Reported measurements

TbCoSi2 (Cmcm, CeNiSi2 type, for Tb) by measurement -> effective paramagnetic moment 9.8 μB
Y0.997Er0.003Rh4B4 (for Er) by measurement -> effective paramagnetic moment 11 μB
ErCo1.85V0.15H3.8 (Fd-3m, MgCu2 type, for Er) by measurement -> effective paramagnetic moment 9.6 μB
DyNi2B2C (for Dy, along c) by measurement -> effective paramagnetic moment 9 μB
GdCo2Si2 (for Gd) by measurement -> effective paramagnetic moment 8.3 μB
MnS (Fm-3m, α, B1, for Mn) by measurement -> effective paramagnetic moment 5.6 μB
Mn0.33NbS2 (P6322, for Mn) by measurement -> effective paramagnetic moment 4.68 μB
BaIrO3 (9R, modified Curie-Weiss fit, approximate, for Ir) by measurement -> effective paramagnetic moment 0.13 μB
Tm (powder, for Tm) by measurement -> effective paramagnetic moment 7.6 μB
UHg2 (for U) by measurement -> effective paramagnetic moment 3.2 μB
MnO (Fm-3m, NaCl type, room-temperature paramagnetic moment, for Mn, 298 K) by measurement -> effective paramagnetic moment 5.5 μB
CrCl2 (for Cr, 80 to 290 K) by measurement -> effective paramagnetic moment 5.13 μB
Cr(NH3)2SO4 (for Cr, 90 K) by measurement -> effective paramagnetic moment 4.26 μB
Pr2O3 (for Pr, 293 K) by measurement -> effective paramagnetic moment 3.55 μB
FeSO4(H2O)6 (for Fe) by measurement -> effective paramagnetic moment 4.91 μB
V7O13 (for V) by measurement -> effective paramagnetic moment 2.04 μB
Gd (hcp, for Gd) by measurement -> effective paramagnetic moment 7.98 μB
NiPS3 (raised by strong short-range magnetic correlations, for Ni) by measurement -> effective paramagnetic moment 3.9 μB
EuY2S4 (I-43d, Th3P4 type, for Eu) by measurement -> effective paramagnetic moment 6.9 μB
U3Bi4 (for U) by measurement -> effective paramagnetic moment 3.14 μB
NbO2 (for Nb, 295 K) by measurement -> effective paramagnetic moment 0.32 μB
HoNiGe (Pnma, TiNiSi type, for Ho) by measurement -> effective paramagnetic moment 11.2 μB
TmBa2Cu3O6.65 (orthorhombic, as grown in O2, for Tm) by measurement -> effective paramagnetic moment 7.53 μB
UNiSi2 (Cmcm, CeNiSi2 type, field in the ac plane, approximate value, for U, in the basal plane) by measurement -> effective paramagnetic moment 2.47 μB